composition, source, density [g/cm³]
NaAlSi3O8 (albite), lab-measured, 2.605
CuAl (η), lab-measured, 5.31
"CoSbS (Pbca, paracostibite, X-ray density from cell)", lab-measured, 7.1
"Na21Mg(SO4)10Cl3 (d'ansite, synthetic)", lab-measured, 2.58
Ni0.904Zn0.096 (293 K), lab-measured, 8.94
"Nd (α, 293 K)", lab-measured, 7.007
AgI (miersite), lab-measured, 5.688
"U2Si3 (η, hexagonal)", lab-measured, 9.25
Am (293 K), lab-measured, 13.77
Na2H2P2O6(H2O)6 (monoclinic), lab-measured, 1.84
CeB6, lab-measured, 4.796
Th(SeO4)2(H2O)9 (monoclinic), lab-measured, 3.026
Er2Si2O7, lab-measured, 6.1
"Pb (commercial purity, typical value, 298 K)", lab-measured, 11.34
Nb2N, lab-measured, 8.31
"Cu2ZnGeSe4 (tetragonal stannite, observed)", lab-measured, 5.5
Hg(CNO)2, lab-measured, 4.42
"Li5Sn2 (R-3m, rhombohedral)", lab-measured, 3.54
"Sb2S3 (Pnma, stibnite, mineral, from specific gravity)", lab-measured, 4.63
Eu3O4Br (orthorhombic), lab-measured, 6.799
"BN (F-43m, zincblende, experimental, not X-ray)", lab-measured, 3.45
Ba3Mn2Fe24O41 (Z-type hexaferrite), lab-measured, 5.33
Ba1.567Al21.62O34 (β-Al2O3), lab-measured, 3.63
"CdCO3 (R-3c, calcite type (otavite), 299 K)", lab-measured, 5.0265